Reported measurements

Q: What size of the conduction band offset has been measured for Al2O3 (ALD Al2O3, with GaN, Al2O3's edge is higher)?
A: 2.1 eV.

Task: give the experimental result for GaSb ((110) face, amorphous Si on GaSb(110), staggered gaps, with Si, Si's edge is higher).
Answer: size of the conduction band offset 0.49 eV

Q: What size of the conduction band offset has been measured for HfO2 (assuming a band gap of 5.8 eV, with Si, HfO2's edge is higher)?
A: 1.3 eV.

Task: give the experimental result for Ga2O3 (C2/m, (-201) face, β, with HfO2).
Answer: size of the conduction band offset 1.3 eV